Reported measurements

composition & method & superconducting temperature [K] \\
\hline
NdFeAsO0.7F0.3 & experiment & 47 \\
Ti0.525Hf0.075Nb0.40 (polycrystal, cold-rolled 80%) & experiment & 8.5 \\
Cd & experiment & 0.54 \\
Al3Mg2 (fcc cubic) & experiment & 0.84 \\
AuIn2 (Au fcc / In sc) & experiment & 0.21 \\
LiTi2O4 (spinel) & experiment & 13.7 \\
Ti0.15Zr0.10Nb0.75 (as-cast) & experiment & 9.7 \\
Nd1.85Ce0.15CuO4 (film, approximate, epitaxial, grown in N2O, short vacuum anneal) & experiment & 20 \\
Bi2Sr2CuO6 (onset) & experiment & 12 \\
YBa2Cu3O6.8 & experiment & 92 \\
K2Mo15Se19 (R-3c) & experiment & 2.45 \\
YBa2Cu3O7 (approximate maximum, composition given as YBa2Cu3O7-delta) & experiment & 90 \\